Experimental results

composition & method & electronic permittivity \\
\hline
Hg0.8Cd0.2Te (77 K) & experiment & 12.5 \\